Reported measurements

When Zr (printed as specific gravity) is measured, the density is 6.5 g/cm³.
When Fe67Co18B14Si (amorphous) is measured, the density is 7.56 g/cm³.
When S (α (orthorhombic, S8 rings)) is measured, the density is 2.07 g/cm³.
Researchers measured Si3N4 (ceramic, hot-pressed, >95% Si3N4) and found that its density is 3.2 g/cm³.
Researchers measured HAl(UO2)4(PO4)4(H2O)16 (sabugalite, tetragonal, calculated from X-ray cell) and found that its density is 3.2 g/cm³.
Researchers measured ZrS2 and found that its density is 3.87 g/cm³.
When Mg2SiO4 (β, 300 K) is measured, the density is 3.474 g/cm³.
Researchers measured As (listed as specific gravity) and found that its density is 5.73 g/cm³.